Reported measurements

[experimental] BN (polycrystal, hexagonal, E1u LO mode, E perpendicular to c): highest zone-centre phonon = 1610 cm⁻¹
[experimental] ZnCr2S4 (Fd-3m, spinel, LO F1u and Raman A1g modes): highest zone-centre phonon = 403 cm⁻¹